- La0.5Ca0.5MnO3 (Sn-doped on Mn site, antiferromagnetic component, zero field, for Sn, 4.2 K): hyperfine field (experimental) 93 kOe
- YbCl3(H2O)6 (at low temperature, for Yb): hyperfine field (experimental) 2900 kOe
- Fe3B (crystalline compound, lowest-field of three inequivalent Fe sites, for Fe): hyperfine field (experimental) 230 kOe
- Ni0.4Fe2.6O4 (Fd-3m, polycrystal, spinel, A (tetrahedral) site, for Fe, 298 K): hyperfine field (experimental) 492 kOe